Sn₄As₃
Bandgap: 0 eV

GaP0.8As0.2
Bandgap: 2.2 eV